Values from experiment

- As2O5 (P212121, orthorhombic, 298.15 K): heat capacity (lab-measured) 116.5 J/(mol K)
- ZnTe (F-43m, zincblende, 298 K): heat capacity (lab-measured) 49.7 J/(mol K)
- PbSO4 (mean over the temperature range, 293 to 323 K): heat capacity (lab-measured) 105 J/(mol K)
- Ce (293 K): heat capacity (lab-measured) 24.5 J/(mol K)
- Ga (298 K): heat capacity (lab-measured) 25.86 J/(mol K)
- Cu (273 K): heat capacity (lab-measured) 24.55 J/(mol K)
- Fe3O4 (Fd-3m, magnetite, α, 298.15 K): heat capacity (lab-measured) 150.8 J/(mol K)
- MgF2 (P42/mnm, rutile, 298 K): heat capacity (lab-measured) 61.89 J/(mol K)
- As2S3: heat capacity (lab-measured) 116.2 J/(mol K)
- K2CO3 (298 K): heat capacity (lab-measured) 114.2 J/(mol K)
- CrAsO4 (298.15 K): heat capacity (lab-measured) 119.1 J/(mol K)
- Al (mean over 0-100 C, 273 to 373 K): heat capacity (lab-measured) 24.5 J/(mol K)
- BeO (ceramic, pressed, 298 K): heat capacity (lab-measured) 26.2 J/(mol K)
- Ce (mean over range, 273 to 373 K): heat capacity (lab-measured) 26.26 J/(mol K)
- C (graphite, 298 K): heat capacity (lab-measured) 8.46 J/(mol K)
- Cu (Fm-3m, fcc): heat capacity (lab-measured) 24.53 J/(mol K)
- ZnS (standard grade, 300 K): heat capacity (lab-measured) 45.8 J/(mol K)
- Sn (I41/amd, β (white tin), tetragonal): heat capacity (lab-measured) 26.84 J/(mol K)
- Na3AlF6 (cryolite, 298.15 K): heat capacity (lab-measured) 215.72 J/(mol K)
- W5Si3 (298.15 K): heat capacity (lab-measured) 181.38 J/(mol K)
- Al (mean Cp over the temperature range, 290 to 373 K): heat capacity (lab-measured) 24.5 J/(mol K)
- Sb2S3: heat capacity (lab-measured) 117.87 J/(mol K)
- NaAlSi3O8 (high albite, 300 K): heat capacity (lab-measured) 199.6 J/(mol K)
- GaAs (F-43m, zincblende, 298 K): heat capacity (lab-measured) 47.2 J/(mol K)